Values from experiment

compound	unit cell (experimental)
Al2OSiO4 (andalusite)	a = 7.8 Å, b = 7.9 Å, c = 5.56 Å
ZnS (R3m, matraite (3R), natural mineral, about 5 wt% Fe)	a = 3.8 Å, c = 9.4 Å
CoSn (P6/mmm, CoSn type (B35))	a = 5.28 Å, c = 4.26 Å
LiH (face-centered cubic)	a = 4.09 Å